formula, source, unit cell
"UAl3 (Pm-3m, AuCu3 type, given as U-U distance)", experimental, a = 4.29 Å
Hg0.8Pb0.2Ba2Ca3Cu4O10, experimental, "a = 3.85 Å, c = 18.97 Å"
"Mg(OH)2 (P-3m1, CdI2 type)", experimental, "a = 3.148 Å, c = 4.779 Å"
"KAlSi3O8 (I4/m, powder, hollandite)", experimental, a = 9.38 Å